Reported measurements

[experimental] MgO (NaCl structure, surface enthalpy): mean surface energy = 1.15 J/m²
[experimental] Sn (solid at melting point): mean surface energy = 0.68 J/m²
[experimental] In (generally measured just below the melting point): mean surface energy = 0.63 J/m²
[experimental] TiO2 (P42/mnm, rutile, surface enthalpy, from calorimetry of nanocrystalline samples): mean surface energy = 2.2 J/m²
[experimental] Na (bcc): mean surface energy = 0.22 J/m²
[experimental] Au (fcc, 1323 K): mean surface energy = 1.4 J/m²
[experimental] Ca(OH)2 (total surface energy (enthalpy), 296 K): mean surface energy = 1.18 J/m²
[experimental] Ag (polycrystal, fcc): mean surface energy = 1.543 J/m²
[experimental] Ti (1411 to 1589 K): mean surface energy = 1.938 J/m²
[experimental] Ti (in vacuum, 1873 K): mean surface energy = 1.7 J/m²
[experimental] NaCl (powder, total surface energy (enthalpy), fine particles about 1 um): mean surface energy = 0.276 J/m²
[experimental] Al2O3 (rounded value, high temperature, 2123 K): mean surface energy = 0.9 J/m²
[experimental] Zn (high temperature, near melting point): mean surface energy = 0.83 J/m²
[experimental] MgO (surface enthalpy): mean surface energy = 1.15 J/m²
[experimental] Au (average over orientations, inert atmosphere, 1173 K): mean surface energy = 1.4 J/m²
[experimental] TiO2 (P42/mnm, rutile, surface enthalpy, from nanocrystalline samples): mean surface energy = 2.2 J/m²
[experimental] Au (solid at melting point): mean surface energy = 1.39 J/m²
[experimental] Cu (crystal-vapor): mean surface energy = 1.725 J/m²
[experimental] Fe (Fm-3m, fcc): mean surface energy = 2.2 J/m²
[experimental] H2O (ice): mean surface energy = 0.109 J/m²
[experimental] W (in vacuum, 2300 K): mean surface energy = 2.8 J/m²
[experimental] Fe (fcc, 1623 K): mean surface energy = 2.1 J/m²
[experimental] Au (surface tension of solid, 1273 K): mean surface energy = 1.4 J/m²
[experimental] Cu: mean surface energy = 1.725 J/m²